Reported measurements

InSb (cubic, 298 K) | lab-measured | elastic constant C11 67.2 GPa
KBr (300 K) | lab-measured | elastic constant C11 34.21 GPa
PbS (Fm-3m, rock salt, 300 K) | lab-measured | elastic constant C11 127 GPa
Ni (Fm-3m, fcc, 300 K) | lab-measured | elastic constant C11 250.8 GPa
Sn (I41/amd, white, 288 K) | lab-measured | elastic constant C11 75.29 GPa
KNbO3 (Pm-3m, cubic, high-temperature cubic phase) | lab-measured | elastic constant C11 255 GPa
Na1.87Mg1.18Si4.94O12 (garnet, 298 K) | lab-measured | elastic constant C11 329 GPa
UO2 (uraninite, 298 K) | lab-measured | elastic constant C11 389 GPa